Measurements on CdS0.54Se0.46 (A1, lower of two modes, along c) yield a zone-centre TO phonon of 174 cm⁻¹.
By experiment, one obtains for InN (P63mc, film, wurtzite, A1, m-plane film on LiAlO2, slight compressive stress, 298 K) a zone-centre TO phonon of 449 cm⁻¹.
By experiment, one obtains for KCl (Fm-3m, NaCl structure, 300 K) a zone-centre TO phonon of 141 cm⁻¹.
Measurements on KCl yield a zone-centre TO phonon of 142 cm⁻¹.
Measurements on SiC (F-43m, 3C) yield a zone-centre TO phonon of 794.2 cm⁻¹.
Measurements on LiF (low temperature) yield a zone-centre TO phonon of 318 cm⁻¹.
By experiment, one obtains for Si (Fd-3m, diamond) a zone-centre TO phonon of 520 cm⁻¹.
Measurements on Si (polycrystal, laser-crystallized silicon, main Raman peak) yield a zone-centre TO phonon of 520 cm⁻¹.
Measurements on KI (reststrahlen band position, doped with 0.5 mol% KOH, 5 K) yield a zone-centre TO phonon of 108 cm⁻¹.
Measurements on Si (Fd-3m, diamond) yield a zone-centre TO phonon of 519.2 cm⁻¹.
By experiment, one obtains for AlSb (ZnS structure) a zone-centre TO phonon of 318 cm⁻¹.
Measurements on NaI (Fm-3m, NaCl type) yield a zone-centre TO phonon of 116 cm⁻¹.